| compound | density [g/cm³], measured |
|---|---|
| PbS (Fm-3m, galena, given as specific gravity) | 7.6 |